formula & method & unit cell \\
\hline
Cr3P (I-4, Ni3P type) & experiment & a = 9.14 Å, c = 4.57 Å \\